Measurements on Os (hcp, for Os-Os) yield a bond length of 2.7 Å. Measurements on LiI (Fm-3m, rock-salt, for Li-I) yield a bond length of 3 Å. By experiment, one obtains for Ca0.997Mg0.769Fe0.221Mn0.013(CO3)2 (R-3, ankerite, for C-O) a bond length of 1.3 Å. Measurements on Ce2O3 (for Ce-O) yield a bond length of 2.3 Å.